compound & method & electron mobility [cm²/(V s)] \\
\hline
SiC (P63mc, 4H, bulk) & experiment & 900 \\
ZnSe (F-43m, sphalerite, approximate value, 300 K) & experiment & 380 \\
Ga0.47In0.53As (film, 1e+15 carriers per cm³, MOCVD layer, 300 K) & experiment & 11200 \\
V3O5 (n-type, below the 430 K transition, Hall) & experiment & 0.43 \\
KNbO3 (intrinsic, along the polar axis, along c) & experiment & 0.5 \\
InAs (F-43m, sphalerite, 298 K) & experiment & 33000 \\
PbS (drift, 300 K) & experiment & 400 \\
ZnTe (F-43m, zincblende, intrinsic, 300 K) & experiment & 340 \\
ZnO (film, 1.4e+18 carriers per cm³, n-type, c-axis-oriented epitaxial film on sapphire, in the basal plane, Hall, 80 K) & experiment & 24 \\
GaAs (semi-insulating, undoped, Hall, 296 K) & experiment & 5100 \\
CdSnAs1.8P0.2 (2.1e+18 carriers per cm³, 300 K) & experiment & 4500 \\
GaP (7.3e+17 carriers per cm³, n-type, 293 K) & experiment & 108 \\
CdS (P63mc, wurtzite, typical moderately doped material, 300 K) & experiment & 250 \\
SiC (4H, 298 K) & experiment & 980 \\
In0.5Ga0.5As & experiment & 12000 \\
Si (low field) & experiment & 1400 \\
Pb0.80Sn0.20Te (1e+18 carriers per cm³, n-type, Hall, 4.2 K) & experiment & 150000 \\
SiC (P63mc, 4H, doping 1e14 to 1e15 cm-3, 300 K) & experiment & 1000 \\
ZnO (film, 4.6e+20 carriers per cm³, hexagonal, Al-doped (sputtered from Zn-2% Al target), n-type, textured polycrystalline film, Hall, 298 K) & experiment & 19 \\
InP (low field, intrinsic or lightly doped, 300 K) & experiment & 5400 \\
Ga2Se3 (defect zinc blende) & experiment & 10 \\
InP (5e+15 carriers per cm³, n-type, untreated, Hall) & experiment & 4800 \\
Hg0.806Cd0.194Te (77 K) & experiment & 450000 \\
CdTe (film, In-doped n-type, peak value, 0.6 um thick epilayer, Hall, 80 K) & experiment & 2400 \\